Measured properties

[experimental] Fe(SO4)(OH)(H2O)3 (at 589 nm, amarantite, middle principal value): refractive index = 1.598
[experimental] PbWO4 (at 589 nm, raspite, least principal value): refractive index = 2.27
[experimental] AlTl(SO4)2(H2O)12 (at 589 nm, alum): refractive index = 1.5011
[experimental] MgF2 (tetragonal): refractive index = 1.378
[experimental] CeAl3(PO4)2(OH)6 (R-3m, at 589 nm, florencite, along c): refractive index = 1.705
[experimental] SiO2 (at 450 nm, quartz, along c): refractive index = 1.562
[experimental] Pt (at 1550 nm, 298 K): refractive index = 5.38
[experimental] CaSiO3 (α, pseudowollastonite): refractive index = 1.615
[experimental] Na3Ca2(CO3)3F (at 589 nm, least principal value): refractive index = 1.472
[experimental] K2Pb(SO4)2 (at 589 nm, palmierite, along c): refractive index = 1.68
[experimental] UO3(H2O)2 (at 589 nm, middle principal value): refractive index = 1.73
[experimental] CaMgSi2O6 (at 589 nm, diopside, single value listed): refractive index = 1.65
[experimental] BeAlSiO4(OH) (at 589 nm, euclase, least principal value): refractive index = 1.65
[experimental] Al (film, at 400 nm, evaporated on glass, annealed or aged): refractive index = 0.4
[experimental] K2Co(SO4)2(H2O)6 (at 486 nm, monoclinic, greatest principal value): refractive index = 1.5059
[experimental] Ge (near infrared): refractive index = 4